Reported measurements

## Sm2Rh3Ge5 (Lu2Co3Si5 type)
Experimental results
unit cell: a = 10.01 Å, b = 12.08 Å, c = 5.89 Å

## RbCN (Fm-3m, rock salt)
Experimental results
unit cell: a = 6.83 Å

## Mn3.25Ge (P63/mmc, D0_19, low-temperature phase)
Experimental results
unit cell: a = 5.35 Å

## LaNi9Mg2 (R-3m, PuNi3 type)
Experimental results
unit cell: a = 4.89 Å

## BaI2(H2O)6 (J1_3 type)
Experimental results
unit cell: a = 8.92 Å, c = 4.61 Å

## Cs2CuF4 (I4/mmm, K2NiF4 type)
Experimental results
unit cell: a = 4.4 Å, c = 14.03 Å

## CeTe3 (NdTe3 type)
Experimental results
unit cell: b = 25.99 Å

## PuAs (Fm-3m, NaCl type)
Experimental results
unit cell: a = 5.86 Å